B12Sc is a metallic conductor, and has no band gap.

BP exhibits a band gap of about 2.0 eV.